Reported measurements

By experiment, one obtains for W (fibre) a linear thermal expansion coefficient of 4.3 10⁻⁶/K.
By experiment, one obtains for SiC (298 to 2773 K) a linear thermal expansion coefficient of 5.94 10⁻⁶/K.
By experiment, one obtains for CsI (cubic) a linear thermal expansion coefficient of 50 10⁻⁶/K.
Measurements on BP (F-43m, zincblende) yield a linear thermal expansion coefficient of 2.94 10⁻⁶/K.
By experiment, one obtains for La0.99Ba0.01Nb0.99Al0.01O4 (I41/a, tetragonal scheelite-type, average above the monoclinic-tetragonal transition; slightly oxygen-deficient (O4-delta)) a linear thermal expansion coefficient of 7 10⁻⁶/K.
By experiment, one obtains for Na3.5Zr2Si2.5P0.5O12 (ceramic, NaSICON, 298 to 1073 K) a linear thermal expansion coefficient of 8.08 10⁻⁶/K.
By experiment, one obtains for TiC (bulk value, 293 to 2173 K) a linear thermal expansion coefficient of 9.5 10⁻⁶/K.
By experiment, one obtains for Al2O3 (ceramic, 1273 K) a linear thermal expansion coefficient of 9 10⁻⁶/K.